{"formula": "EuTe (Fm-3m, 2 K)", "source": "measured", "zone-centre TO phonon [cm⁻¹]": 112}
{"formula": "C (Fd-3m, diamond, degenerate TO and LO, 300 K)", "source": "measured", "zone-centre TO phonon [cm⁻¹]": 1330}
{"formula": "CdTe (polished on pitch, 80 K)", "source": "measured", "zone-centre TO phonon [cm⁻¹]": 144}
{"formula": "SiC (F-43m, film, 3C, epitaxial film on 4H-SiC, 325 nm excitation, 300 K)", "source": "measured", "zone-centre TO phonon [cm⁻¹]": 798}
{"formula": "CsF", "source": "measured", "zone-centre TO phonon [cm⁻¹]": 127}
{"formula": "Al0.30Ga0.70As (GaAs-like mode)", "source": "measured", "zone-centre TO phonon [cm⁻¹]": 265}
{"formula": "GaN (P63mc, wurtzite, E1, zero-pressure value from fit, 298 K)", "source": "measured", "zone-centre TO phonon [cm⁻¹]": 558}
{"formula": "AlN (P63mc, wurtzite, E1)", "source": "measured", "zone-centre TO phonon [cm⁻¹]": 667}
{"formula": "AlAs (300 K)", "source": "measured", "zone-centre TO phonon [cm⁻¹]": 362}
{"formula": "Si (unstrained calibration position)", "source": "measured", "zone-centre TO phonon [cm⁻¹]": 520}
{"formula": "C (Fd-3m, diamond, CVD crystal, residual stress about +0.05 GPa, 298 K)", "source": "measured", "zone-centre TO phonon [cm⁻¹]": 1330}
{"formula": "Si (diamond, 300 K)", "source": "measured", "zone-centre TO phonon [cm⁻¹]": 508}
{"formula": "InP (bulk reference value)", "source": "measured", "zone-centre TO phonon [cm⁻¹]": 304}
{"formula": "ZnSe (300 K)", "source": "measured", "zone-centre TO phonon [cm⁻¹]": 205}
{"formula": "CdS0.54Se0.46 (A1, upper of two modes, along c)", "source": "measured", "zone-centre TO phonon [cm⁻¹]": 249}
{"formula": "ZnS0.597Se0.403 (higher-frequency of two TO modes)", "source": "measured", "zone-centre TO phonon [cm⁻¹]": 280}